[measured] Tl4PbTe3 (tetragonal, experimental density): density = 9.07 g/cm³
[measured] InF3 (hexagonal, 298 K): density = 4.39 g/cm³